{"formula": "SiO2 (amorphous, fused quartz, initial density of shock specimen)", "source": "measured", "density [g/cm³]": 2.204}
{"formula": "TeO2 (amorphous)", "source": "measured", "density [g/cm³]": 5.62}
{"formula": "SmBe13", "source": "measured", "density [g/cm³]": 3.227}
{"formula": "NaSbF4 (P21/c)", "source": "measured", "density [g/cm³]": 3.83}
{"formula": "H2O (ice XI)", "source": "measured", "density [g/cm³]": 0.934}
{"formula": "U (depleted uranium)", "source": "measured", "density [g/cm³]": 19.16}
{"formula": "RbBrO4 (298 K)", "source": "measured", "density [g/cm³]": 3.68}
{"formula": "MnFe2(PO4)2(OH)2(H2O)8 (P-1, laueite, from X-ray cell)", "source": "measured", "density [g/cm³]": 2.56}
{"formula": "P (amorphous, amorphous black)", "source": "measured", "density [g/cm³]": 2.25}
{"formula": "Na3AlF6 (cryolite, monoclinic, specific gravity of mineral)", "source": "measured", "density [g/cm³]": 2.97}
{"formula": "Ca2SiO4 (γ (shannonite))", "source": "measured", "density [g/cm³]": 2.97}
{"formula": "Si0.8Ge0.2", "source": "measured", "density [g/cm³]": 3}
{"formula": "Se (red)", "source": "measured", "density [g/cm³]": 4.4}
{"formula": "CaSiO3 (pseudowollastonite)", "source": "measured", "density [g/cm³]": 2.905}
{"formula": "K2Sr(SO4)2 (kalistrontite)", "source": "measured", "density [g/cm³]": 3.2}
{"formula": "RbF (Fm-3m, rock-salt)", "source": "measured", "density [g/cm³]": 3.74}